Values from experiment

composition	standard entropy (measured) [J/(mol K)]
NH4H2PO4 (tetragonal, 298 K)	152
Cd (298 K)	51.8
PbF2 (alpha, 298.15 K)	112.97
Mn (I-43m, A12, 298 K)	31.76
Ge (Fd-3m, diamond, 298 K)	31.2
MoS2 (298.15 K)	63.18
Yb (beta, 298 K)	59.83
Na3AlF6 (298 K)	239.5
BiNbO4 (298.15 K)	147.9
KNO2 (298 K)	152.1
MgCl2(H2O)2 (298 K)	179.8
Fe (Im-3m, α, bcc, 298 K)	27.2
P (white, α, 298.15 K)	41.077
CuTlS2 (298 K)	172.7
Ba2TiO4 (monoclinic, 298 K)	196.6
NiB (298.15 K)	30.13
MgAl2O4 (298 K)	80.59
La2Te3 (298 K)	231.63
KBr (cubic, 298 K)	95.9
Se (hexagonal, 298 K)	42.3
Co3O4 (cubic, 298 K)	109.3
CaTe (298 K)	80.8
MgO (298 K)	27.86
SiC (α, 298 K)	16.602
B2O3 (amorphous, glass, 298 K)	77.66
Ti (298 K)	30.7
K2SO4 (298 K)	175.6
HgBr2 (298 K)	171
CdSO4 (rhomb, 298 K)	123.1
PbO (red, 298 K)	66.3
FeCr2O4 (298 K)	146.9
Cu2S (α, 298.15 K)	116.15